compound	formation enthalpy (experimental) [kJ/mol]
Hg2Cl2 (298 K)	-265.45